Laboratory data

HAl(UO2)4(PO4)4(H2O)40 (P42/n, at 589 nm, uranospathite, greatest principal value) by measurement -> refractive index 1.5
MgCO3(H2O)5 (at 589 nm, lansfordite, least principal value) by measurement -> refractive index 1.5
CaCO3(H2O)6 (at 589 nm, ikaite, middle principal value) by measurement -> refractive index 1.5
RbF (at 2000 nm, cubic) by measurement -> refractive index 1.4
MgCl2 (at 589 nm, hexagonal, in the basal plane, 298 K) by measurement -> refractive index 1.7
Se (at 589 nm, trigonal, in the basal plane) by measurement -> refractive index 3
Lu2SiO5 (C2/c, at 420 nm, Ce-doped) by measurement -> refractive index 1.8
KH2PO4 (at 656 nm, -42m, along c) by measurement -> refractive index 1.5
Ca3SiO5 (at 589 nm, hexagonal, in the basal plane) by measurement -> refractive index 1.7
Na2Mg(SO4)2(H2O)4 (at 589 nm, middle principal value) by measurement -> refractive index 1.5
LiNbO3 (at 299792 nm, at 1 THz) by measurement -> refractive index 5.2
Na3AlF6 (at 589 nm, cryolite, single listed value) by measurement -> refractive index 1.3